Experimental results

[experimental] RbH (6-coordinate): pressure derivative of the bulk modulus = 3.9
[experimental] GaN (hexagonal): pressure derivative of the bulk modulus = 3.2